Values from experiment

composition	activation energy of diffusion (measured) [kcal/mol]
Zn (for Zn, in the basal plane, 513 to 673 K)	24.3
Cu (for Cu, 973 to 1263 K)	46.9
Cu0.533Zn0.467 (polycrystal, β, disordered, for Zn, 773 to 1073 K)	22.04
Co (polycrystal, for Ni, 1425 to 1673 K)	72.1
Cu (Cu alloy with 0-9.25 at% Zn, for Zn, 914 to 1157 K)	42
Ce (polycrystal, δ, for Fe)	7.7
W (for Mo, 2273 to 2673 K)	121
Ti (polycrystal, beta, high-energy term of two-exponential fit, for Cr, 1223 to 1873 K)	61